Laboratory data

According to lab measurements, HfO2 (film, at 550 nm, reactive low voltage ion plated, arc current 40 A, O2 pressure 20e-4 mbar) has a refractive index of 2.1.
In the laboratory, Ca2SiO4 (at 589 nm, larnite (β), greatest principal value) shows a refractive index of 1.73.